{"formula": "BiB3O6 (α, 298 K)", "source": "experimental", "piezoelectric coefficient d21 [pC/N]": 16.7}
{"formula": "NaH3(SeO3)2 (x perpendicular to b' and c', y = b', 193 K)", "source": "experimental", "piezoelectric coefficient d21 [pC/N]": -3}